- Te (3d3/2, for Te): core-level binding energy (experimental) 582 eV